Measured properties

In the laboratory, Bi4Ti3O12 (film, single-crystal sputtered film on Pt(001)) shows a static permittivity of 120. According to lab measurements, Zr0.91Sn0.09TiO4 (ceramic, ordered (low-temperature form), at 8.92 GHz, 94% dense, slow cooled, cation-ordered) has a static permittivity of 36.2. According to lab measurements, NH4Cl (solid, 298 K) has a static permittivity of 7. According to lab measurements, Ba0.8Sr0.2La4Ti4O15 (ceramic, microwave) has a static permittivity of 46.8.